The bandgap of MoRe is 0 eV, as it is metallic.

The valence and conduction bands of MoTe2 are separated by 1.0 eV.